Reported measurements

Al (fcc, intrinsic stacking fault) | experimental | stacking-fault energy 0.166 J/m²
Cu0.9Al0.1 (intrinsic fault, 298 K) | experimental | stacking-fault energy 0.004 J/m²
Pd (Fm-3m, fcc) | experimental | stacking-fault energy 0.18 J/m²
Fe0.412Ni0.588 (Fm-3m, fcc (austenite)) | experimental | stacking-fault energy 0.07 J/m²
Th (intrinsic fault) | experimental | stacking-fault energy 0.115 J/m²
Cu0.9513Zn0.0487 (α) | experimental | stacking-fault energy 0.043 J/m²
Al | experimental | stacking-fault energy 0.166 J/m²
Al0.992Mg0.008 (intrinsic fault, 443 K) | experimental | stacking-fault energy 0.11 J/m²
GaAs (undoped) | experimental | stacking-fault energy 0.055 J/m²
Cu | experimental | stacking-fault energy 0.045 J/m²
Co (P63/mmc, hcp (ε), 293 K) | experimental | stacking-fault energy 0.031 J/m²
InN (P63mc, wurtzite, basal-plane intrinsic I2 fault) | experimental | stacking-fault energy 0.041 J/m²
CrCoNi (fcc, average over many dislocations) | experimental | stacking-fault energy 0.022 J/m²
Cu0.7Zn0.3 | experimental | stacking-fault energy 0.01 J/m²
Ag0.85Al0.15 (fcc solid solution, approximate value) | experimental | stacking-fault energy 0.002 J/m²
Ag0.975Al0.025 (intrinsic fault, 298 K) | experimental | stacking-fault energy 0.022 J/m²